(NH4)2S2O3 by measurement -> unit cell a = 10.22 Å, b = 6.5 Å, c = 8.8 Å
KFeS2 (F5a) by measurement -> unit cell a = 7.05 Å, b = 11.28 Å, c = 5.4 Å
Mo3Ge (Pm-3n, β-W type) by measurement -> unit cell a = 4.932 Å
Na1.25Pd4Si4 (I4/mcm, tetragonal) by measurement -> unit cell a = 8.263 Å, c = 4.613 Å
SiO2 (low tridymite) by measurement -> unit cell a = 9.88 Å, b = 17.1 Å, c = 16.3 Å
FeSb3 (Im-3, skutterudite) by measurement -> unit cell a = 9.212 Å
NdMnO3 (orthorhombic perovskite, from nitrate solution, oxygen content not analysed) by measurement -> unit cell a = 5.38 Å, b = 5.854 Å, c = 7.557 Å
BaCrO4 (hashemite, Pnma setting) by measurement -> unit cell a = 9.113 Å, b = 5.536 Å, c = 7.34 Å